Reported measurements

- PbTe (unscreened LO frequency): zone-centre LO phonon (lab-measured) 114 cm⁻¹
- ZnO (P63mc, wurtzite, E1, in the basal plane, 298 K): zone-centre LO phonon (lab-measured) 583 cm⁻¹
- AgCl: zone-centre LO phonon (lab-measured) 189 cm⁻¹
- Si (unstrained, Si-Si line): zone-centre LO phonon (lab-measured) 520.1 cm⁻¹
- AgCl (Fm-3m, NaCl type): zone-centre LO phonon (lab-measured) 196 cm⁻¹
- ZnO (P63mc, wurtzite, E1, 298 K): zone-centre LO phonon (lab-measured) 588 cm⁻¹
- CaF2 (Fm-3m, film): zone-centre LO phonon (lab-measured) 456 cm⁻¹
- CdS (P63mc, wurtzite): zone-centre LO phonon (lab-measured) 305 cm⁻¹
- GaAs (4.2 K): zone-centre LO phonon (lab-measured) 297.3 cm⁻¹
- NaF: zone-centre LO phonon (lab-measured) 414 cm⁻¹
- RbCl: zone-centre LO phonon (lab-measured) 173 cm⁻¹
- CdS (F-43m, film, zincblende, ALD film on SiC/Si(111)): zone-centre LO phonon (lab-measured) 303 cm⁻¹
- CdSe (P63mc, wurtzite, E1 (E perpendicular to c)): zone-centre LO phonon (lab-measured) 210 cm⁻¹
- CdSe (P63mc, wurtzite, average of A1 and E1, unpolarised light, 300 K): zone-centre LO phonon (lab-measured) 209 cm⁻¹
- AlN (P63mc, wurtzite, A1): zone-centre LO phonon (lab-measured) 888.9 cm⁻¹
- CdS (P63mc, wurtzite, E1): zone-centre LO phonon (lab-measured) 300 cm⁻¹
- MgO (Fm-3m, rocksalt): zone-centre LO phonon (lab-measured) 707 cm⁻¹
- CdSe (P63mc, wurtzite, A1, along c, 298 K): zone-centre LO phonon (lab-measured) 211 cm⁻¹
- GaN (cubic): zone-centre LO phonon (lab-measured) 740 cm⁻¹
- AlSb: zone-centre LO phonon (lab-measured) 344 cm⁻¹
- Hg0.29Cd0.71Te (film, HgTe-like LO mode of two-mode alloy, 77 K): zone-centre LO phonon (lab-measured) 133 cm⁻¹
- ZnS (cubic, 298 K): zone-centre LO phonon (lab-measured) 350 cm⁻¹
- Cd0.2Zn0.8S (main oscillator of two-mode spectrum): zone-centre LO phonon (lab-measured) 348 cm⁻¹
- GaN (P63mc, wurtzite, E1 (E perpendicular to c)): zone-centre LO phonon (lab-measured) 746 cm⁻¹